{"formula": "Na4Zr2(SiO4)3 (R-3c, mean, for Zr-O)", "source": "experimental", "bond length [Å]": 2.081}
{"formula": "Ru(NH3)4(SO2)Cl2 (for Ru-N)", "source": "experimental", "bond length [Å]": 2.127}
{"formula": "K2Te (Fm-3m, antifluorite, for K-Te)", "source": "experimental", "bond length [Å]": 3.53}
{"formula": "Pt (fcc, for Pt-Pt, 293 K)", "source": "experimental", "bond length [Å]": 2.775}
{"formula": "Mn (Im-3m, δ-Mn (bcc), phase stable above 1408 K, for Mn-Mn)", "source": "experimental", "bond length [Å]": 2.67}
{"formula": "BaH2 (orthorhombic, for Ba-H)", "source": "experimental", "bond length [Å]": 2.67}
{"formula": "In (tetragonally distorted cubic close-packed, four closest neighbours, for In-In)", "source": "experimental", "bond length [Å]": 3.252}
{"formula": "Bi2Mo3O12 (powder, ordered defect scheelite, Mo(1)-O(10) bond, for Mo-O)", "source": "experimental", "bond length [Å]": 1.89}
{"formula": "Mn3SnC (cubic, longer bonds, 0.67 of distribution, for Mn-Sn, 298 K)", "source": "experimental", "bond length [Å]": 2.874}
{"formula": "Pt (fcc, for Pt-Pt)", "source": "experimental", "bond length [Å]": 2.77}
{"formula": "Se (P3121, γ-Se (gray, hexagonal), for Se-Se)", "source": "experimental", "bond length [Å]": 2.37}
{"formula": "NH4CuSO3 (R-3m, hexagonal, for S-O)", "source": "experimental", "bond length [Å]": 1.514}
{"formula": "HgS (F-43m, sphalerite, for Hg-S)", "source": "experimental", "bond length [Å]": 2.52}
{"formula": "Fe2O3 (R-3c, hematite, shorter of two octahedral distances, for Fe-O)", "source": "experimental", "bond length [Å]": 1.945}
{"formula": "K2MoOF5(H2O) (F cis to oxo ligand, for Mo-F)", "source": "experimental", "bond length [Å]": 1.88}
{"formula": "SnF2 (average of three bonds, for Sn-F)", "source": "experimental", "bond length [Å]": 2.14}